According to lab measurements, Na (heat of sublimation at room temperature, 298 K) has a cohesive energy of 26 kcal/mol. In the laboratory, Sn (enthalpy of formation of gaseous atoms at 298 K, 298 K) shows a cohesive energy of 72 kcal/mol. In the laboratory, SrO (experimental atomization energy per formula unit) shows a cohesive energy of 241 kcal/mol. According to lab measurements, Sc (sublimation enthalpy at 298 K, 298 K) has a cohesive energy of 90 kcal/mol. According to lab measurements, Pt (heat of atomization, 300 K) has a cohesive energy of 135 kcal/mol. According to lab measurements, Si (standard enthalpy of formation of gaseous atoms) has a cohesive energy of 109 kcal/mol. In the laboratory, Pb (heat of sublimation at 0 K, 0 K) shows a cohesive energy of 47 kcal/mol. According to lab measurements, Mn (heat of atomization) has a cohesive energy of 67 kcal/mol. According to lab measurements, S (atomization enthalpy at 298 K, 298 K) has a cohesive energy of 66 kcal/mol. According to lab measurements, SrO (atomization energy per formula unit) has a cohesive energy of 240 kcal/mol. In the laboratory, Na (heat of sublimation of the metal, 298 K) shows a cohesive energy of 26 kcal/mol. According to lab measurements, Nb (Im-3m, bcc, latent heat of sublimation) has a cohesive energy of 185 kcal/mol. In the laboratory, C (sublimation enthalpy at 0 K, uncertainty 10 kcal/mol, 0 K) shows a cohesive energy of 178 kcal/mol. According to lab measurements, Cu has a cohesive energy of 82 kcal/mol. In the laboratory, Fe (heat of sublimation, approximate) shows a cohesive energy of 94 kcal/mol. In the laboratory, C (graphite, enthalpy of atomization at 300 K, 300 K) shows a cohesive energy of 170 kcal/mol.